Experimental results

- TeI4 (298.15 K): formation enthalpy (measured) -35.9 kJ/mol